By experiment, one obtains for FeO(OH) (at 589 nm, lepidocrocite, least principal value) a refractive index of 1.93. By experiment, one obtains for Ca(N3)2(N2H4)2 (at 589 nm, middle principal value) a refractive index of 1.61. Measurements on CaNi(CN)4(H2O)5 (at 578 nm, orthorhombic, least principal value) yield a refractive index of 1.5405. Measurements on As50S20Se30 (amorphous, infrared glass) yield a refractive index of 2.53. Measurements on Li2Pt(CN)6 (middle principal value) yield a refractive index of 1.536. By experiment, one obtains for NaPO3 (at 589 nm, β, least principal value) a refractive index of 1.502. By experiment, one obtains for P (at 589 nm, uniaxial form, second listing, along c) a refractive index of 3.2. Measurements on AlPO4(H2O)2 (Pbca, at 589 nm, variscite, greatest principal value) yield a refractive index of 1.594. By experiment, one obtains for SiO2 (at 1256 nm, quartz, in the basal plane, 291 K) a refractive index of 1.5316. By experiment, one obtains for CaWO4 (I41/a, scheelite, along c) a refractive index of 1.898. By experiment, one obtains for Zn(NH3)2Cl2 (at 589 nm, greatest principal value) a refractive index of 1.63. Measurements on Al2OSiO4 (at 589 nm, α, greatest principal value) yield a refractive index of 1.68.